compound, source, unit cell
Er2S3 (δ), measured, "a = 17.404 Å, b = 3.978 Å, c = 10.092 Å"
"Ti38.8Al12Nb12.5V2.6Mo0.5Si33.5 (hexagonal Ti5Si3 type, reaction-layer grain, composition from EDS)", measured, "a = 7.5 Å, c = 5.1 Å"
"PbZrO3 (orthorhombic perovskite, pseudo-monoclinic perovskite subcell, a = b, not the orthorhombic cell, 293 K)", measured, a = 4.159 Å
CuHoPbS3 (orthorhombic), measured, "a = 3.925 Å, b = 12.916 Å, c = 10.161 Å"
Sr(Mn0.5Mo0.5)O3 ((NH4)3FeF6 type), measured, a = 7.98 Å
"RuAsS (arsenopyrite type, 298 K)", measured, c = 6.016 Å
"CsVCl3 (P63/mmc, CsNiCl3 type)", measured, "a = 7.228 Å, c = 6.03 Å"
"PrCo0.5Ge1.5 (P6/mmm, AlB2 type)", measured, "a = 4.163 Å, c = 4.193 Å"
"ThPO4(H2O) (P6222, grayite)", measured, "a = 6.957 Å, c = 6.396 Å"
Cr3C2 (Cr3C2 type), measured, "a = 2.82 Å, b = 5.53 Å, c = 11.47 Å"
NpO2(IO3)2(H2O) (orthorhombic Pcan), measured, "a = 7.684 Å, b = 8.45 Å, c = 12.493 Å"
"TaS1.6 (P-3m1, α, CdI2 type (C6), S-poor limit, about 61.5 at.% S)", measured, "a = 3.319 Å, c = 6.275 Å"
RhGe (MnP type), measured, "a = 6.49 Å, b = 5.71 Å, c = 3.26 Å"
"SiO2 (P63/mmc, high tridymite (hexagonal), high-temperature form, near 400 C, average structure)", measured, "a = 5.05 Å, c = 8.28 Å"
"HgAs2O6 (P-31m, PbSb2O6 type)", measured, "a = 4.84 Å, c = 4.98 Å"
"LiNbO2F (powder, hexagonal)", measured, "a = 5.15 Å, c = 13.87 Å"
BaFe12O19 (P63/mmc), measured, c = 23.18 Å
"Mn2.5Ga (I4/mmm, powder, Al3Ti type, 300 K)", measured, "a = 3.909 Å, c = 7.13 Å"
"Gd2Co14B (P42/mnm, tetragonal, 298 K)", measured, c = 11.76 Å
"Ni2MnGa (I4/mmm, non-modulated martensite)", measured, "a = 3.852 Å, c = 6.58 Å"
"ZrHg (P4/mmm, tetragonal, AuCu type)", measured, "a = 3.15 Å, c = 4.17 Å"
"LiLuF4 (I41/a, scheelite type)", measured, "a = 5.132 Å, c = 10.59 Å"
"Fe8S2Be6Si6O24 (P-43n, danalite)", measured, a = 8.213 Å
"HgSe (F-43m, tiemannite, synthetic)", measured, a = 6.085 Å